Laboratory data

In2O3 (3p3/2, for In) | lab-measured | core-level binding energy 667 eV
CuO (1s, referenced to C 1s at 285.0 eV, for O) | lab-measured | core-level binding energy 530.9 eV
SiC (C 1s, for C) | lab-measured | core-level binding energy 283.2 eV
Ti2O3 (Ti 2p3/2, for Ti) | lab-measured | core-level binding energy 457 eV